Experimental results

## SiO2 (hexagonal, 298 K)
Measured results
density: 2650 kg/m³